{"formula": "NaNO2 (at 588.9 nm, along c)", "source": "measured", "refractive index": 1.6555}
{"formula": "ZnS (at 600 nm, cubic)", "source": "measured", "refractive index": 2.359}
{"formula": "NH4Cl (at 589 nm, solid, cubic)", "source": "measured", "refractive index": 1.642}
{"formula": "CaMgB6O11(H2O)6 (P2/c, at 589 nm, hydroboracite, least principal value)", "source": "measured", "refractive index": 1.519}
{"formula": "ZnCO3 (at 589 nm, smithsonite, in the basal plane)", "source": "measured", "refractive index": 1.849}
{"formula": "BeSO4(H2O)4 (tetragonal, single value listed)", "source": "measured", "refractive index": 1.472}
{"formula": "Fe (at 10000 nm, 300 K)", "source": "measured", "refractive index": 6.34}
{"formula": "Na2Ca2Al6Si9O30(H2O)8 (at 589 nm, mesolite, middle principal value)", "source": "measured", "refractive index": 1.5}